Experimental results

| compound | standard entropy [J/(mol K)], experimental |
|---|---|
| Be (298 K) | 9 |
| NH4I (298 K) | 117 |